formula	Vickers hardness (lab-measured) [kgf/mm²]
FeAsS (arsenopyrite, 100 g load)	1080
Ce (as cast, 298 K)	37
WC	1730
Pu	250
Zn	42
Sb2S3 (stibnite, mean over orientations, range 42-163)	98
Pt0.848Ir0.152 (polycrystal, annealed, typical value, composition converted from wt%)	130
HfC (Fm-3m, ceramic, NaCl type)	2910
Ni (film, electrodeposited coating, typical value)	250
(MnO)0.237(ZnO)0.236(Fe2O3)0.527 (ceramic, hot-pressed)	600
SiO2 (quartz, typical value)	1200
SiC (ceramic, sintered ceramic of density 3.1 g/cm3)	2200